Laboratory data

ReCl5 (Curie-Weiss fit, for Re, 77 to 300 K) | experimental | effective paramagnetic moment 2.6 μB
ReCl4 (from chi*T after subtracting temperature-independent term 230e-6, for Re, 304 K) | experimental | effective paramagnetic moment 1 μB
K4MnCl6 (R-3c, powder, K4CdCl6 type, for Mn) | experimental | effective paramagnetic moment 6.2 μB
SrFeO3 (for Fe) | experimental | effective paramagnetic moment 6.3 μB
PrGa2 (P6/mmm, AlB2 type, for Pr) | experimental | effective paramagnetic moment 3.6 μB
CeCoIn5 (P4/mmm, HoCoGa5 type, Curie-Weiss fit above about 200 K, for Ce) | experimental | effective paramagnetic moment 2.6 μB
NpCl3 (P63/m, LaCl3 type, for Np) | experimental | effective paramagnetic moment 2.8 μB
MnAl2O4 (Fd-3m, spinel, for Mn) | experimental | effective paramagnetic moment 5.7 μB